Values from experiment

## MgO (Fm-3m, periclase, isothermal modulus, 298 K)
Experimental results
pressure derivative of the bulk modulus: 4.52

## MnS2 (Pa-3, pyrite)
Experimental results
pressure derivative of the bulk modulus: 5.4

## Mg2SiO4 (ringwoodite, isothermal)
Experimental results
pressure derivative of the bulk modulus: 5

## CdO
Experimental results
pressure derivative of the bulk modulus: 5.7

## Mg1.2Fe0.8Si2O6 (Pbca, orthopyroxene)
Experimental results
pressure derivative of the bulk modulus: 8.8

## Fe3C (Pnma, powder, cementite, compression to 30 GPa, 300 K)
Experimental results
pressure derivative of the bulk modulus: 4.8

## HfGeO4
Experimental results
pressure derivative of the bulk modulus: 4.8

## Fe (P63/mmc, hcp, high-pressure phase, third-order Birch-Murnaghan fit extrapolated to zero pressure, 298 K)
Experimental results
pressure derivative of the bulk modulus: 6.2

## SrTe
Experimental results
pressure derivative of the bulk modulus: 5.6

## SnO2
Experimental results
pressure derivative of the bulk modulus: 7.4

## LiNbO3
Experimental results
pressure derivative of the bulk modulus: 2.9

## CsCl
Experimental results
pressure derivative of the bulk modulus: 5.4